Ni52Mn12.5Fe12.5Ga23 by measurement -> magnetic order ferromagnetic
CePdSi2 (Cmcm, CeNiSi2 type) by measurement -> magnetic order antiferromagnetic
Pd2MnIn (Heusler, ordered, fcc type A2 order) by measurement -> magnetic order antiferromagnetic
FeTiO3 by measurement -> magnetic order antiferromagnetic
CeRh3B2 (P6/mmm, CeCo3B2 type) by measurement -> magnetic order ferromagnetic
TlFe1.5S2 (Fe-vacancy ordered) by measurement -> magnetic order antiferromagnetic
Nd2Fe12Si2BH1.9 (P42/mnm) by measurement -> magnetic order ferromagnetic
N2H6FeF5 (powder) by measurement -> magnetic order antiferromagnetic
Cr (bcc, incommensurate spin density wave) by measurement -> magnetic order antiferromagnetic
SmCu2In (Fm-3m, L2_1 Heusler) by measurement -> magnetic order antiferromagnetic
Fe3Ge (cubic) by measurement -> magnetic order ferromagnetic
Cu3Ni2SbO6 (C2/c, monoclinic delafossite-derived) by measurement -> magnetic order antiferromagnetic
Eu6C60 by measurement -> magnetic order ferromagnetic
U2Ga3 (U2Ga3 type) by measurement -> magnetic order ferromagnetic
YCrO3 (orthorhombic distorted perovskite, with weak ferromagnetism) by measurement -> magnetic order antiferromagnetic
LaMn6Al6 (R-3m, Th2Zn17 type) by measurement -> magnetic order antiferromagnetic
KV3(SO4)2(OH)6 (jarosite, antiferromagnetic stacking of kagome layers) by measurement -> magnetic order antiferromagnetic
Fe0.9Mn0.1PO4 (Pnma, η (heterosite)) by measurement -> magnetic order antiferromagnetic
NiMn (face-centred tetragonal) by measurement -> magnetic order antiferromagnetic
Tb (below 217 K, moments in basal plane; helical antiferromagnet above) by measurement -> magnetic order ferromagnetic
Nd3Co6Ni7B2 by measurement -> magnetic order ferromagnetic
Eu (Im-3m, helical structure) by measurement -> magnetic order antiferromagnetic
FeRh (Pm-3m, B2, below 350 K; ferromagnetic from 350 to 670 K) by measurement -> magnetic order antiferromagnetic
TlBa2YCu2O7 (tetragonal) by measurement -> magnetic order antiferromagnetic
MnAl0.90Fe0.10F5 by measurement -> magnetic order ferrimagnetic
Dy4Sb3 (I-43d, anti-Th3P4 type, below 21 K; antiferromagnetic from 21 to 67 K) by measurement -> magnetic order ferromagnetic
CeTl3 (Pm-3m, AuCu3 type) by measurement -> magnetic order antiferromagnetic
ErIr2Si2 by measurement -> magnetic order antiferromagnetic
MnO (rhombohedrally distorted cubic) by measurement -> magnetic order antiferromagnetic
Fe0.67Ti0.33OF (P42/mnm, rutile) by measurement -> magnetic order antiferromagnetic
Ag2NiCrF7 (weberite type) by measurement -> magnetic order ferrimagnetic
Fe7Th2 by measurement -> magnetic order ferromagnetic